Laboratory data

composition, source, heat capacity [J/(mol K)]
"Mg2SiO4 (β, 298 K)", measured, 110.7
"Cu (conductor-grade copper, 293 K)", measured, 24.5